Measured properties

WSe2 (monolayer, exciton emission peak, direct gap, on SiO2/Si, photoluminescence) by measurement -> optical gap 1.64 eV
Ga2Te3 (F-43m, sphalerite, 300 K) by measurement -> optical gap 1.35 eV
Sb2Se3 (film, stibnite type, approximate, UV-Vis absorption) by measurement -> optical gap 1.2 eV
TiO1.985N0.015 (I41/amd, film, anatase, sputtered) by measurement -> optical gap 3.16 eV
SnS2 (film, annealed at 350 C) by measurement -> optical gap 2.38 eV
ZnO (P63mc, film, wurtzite, direct, doped 0.2 at.% Er, sputtered at 275 C, optical absorption) by measurement -> optical gap 3.34 eV
CdTm2S4 (Fd-3m, spinel, approximate, optical absorption) by measurement -> optical gap 2.4 eV
Si (amorphous, film, Tauc gap, RF-sputtered at high Ar pressure, Tauc plot) by measurement -> optical gap 1.38 eV
LuFeO3 (powder, orthorhombic perovskite, UV-visible absorbance) by measurement -> optical gap 2.06 eV
Yb2O3 (Ia-3, film, C-form, fundamental absorption edge, films 60-400 nm thick, 298 K) by measurement -> optical gap 5.3 eV
LiTaO3 (UV absorption edge) by measurement -> optical gap 4.59 eV
Ag2Ga2SiSe6 (150 K) by measurement -> optical gap 2.08 eV